Experimental results

- VN (fcc): unit cell (measured) a = 4.13 Å
- (NH4)3CrF6 (J2_1 or related): unit cell (measured) a = 9.03 Å
- MgGa2O4 (spinel): unit cell (measured) a = 8.28 Å
- Mg(H2PO2)2(H2O)6 (I41/acd): unit cell (measured) a = 10.36 Å, c = 20.46 Å
- CuAl2 (θ′ (tetragonal)): unit cell (measured) a = 5.71 Å, c = 5.8 Å
- Pr2NiGe6 (Ce2CuGe6 type): unit cell (measured) a = 4.03 Å, b = 21.72 Å, c = 4.11 Å
- KNa2Ca2Si8O19(OH)(H2O)6 (mountainite): unit cell (measured) a = 13.7 Å, b = 6.58 Å, c = 13.75 Å
- Nd0.5Ca0.5Mn0.96Ga0.04O3 (powder, orthorhombic perovskite, 298 K): unit cell (measured) a = 5.4 Å, b = 7.6 Å, c = 5.38 Å
- UAs2 (P4/nmm, powder, Cu2Sb type (C38)): unit cell (measured) a = 3.95 Å, c = 8.12 Å
- Rb2FeF5: unit cell (measured) a = 7.57 Å, b = 5.81 Å, c = 12 Å
- Ba3Al2As4 (orthorhombic, 200 K): unit cell (measured) a = 7.42 Å, b = 11.78 Å, c = 11.84 Å
- LaOs2 (P63/mmc, MgZn2 type (C14)): unit cell (measured) a = 5.42 Å, c = 9.08 Å